Laboratory data

- Na3AlF6 (cubic): heat of fusion (measured) 107.5 kJ/mol
- NH3 (P213, cubic, D0_1): heat of fusion (measured) 5.65 kJ/mol